Experimental results

composition & method & heat capacity [J/(mol K)] \\
\hline
WO2 (298 K) & experiment & 56.1 \\
Pb (mean over range, 273 to 373 K) & experiment & 26.89 \\
CoSe2 (slightly extrapolated from data up to 282 K, read from graph, 298 K) & experiment & 75.6 \\
Yb (from polynomial fit against temperature, 298 K) & experiment & 25.772 \\
Na2S4 (298.15 K) & experiment & 152.2 \\
ZnF2 (298 K) & experiment & 65.7 \\
Al2O3 (298 K) & experiment & 79.13 \\
CaF2 (300 K) & experiment & 66.3 \\